By experiment, one obtains for TiN (cubic) a unit cell of a = 4.244 Å.
Measurements on CrTe (NiAs type) yield a unit cell of c = 6.15 Å.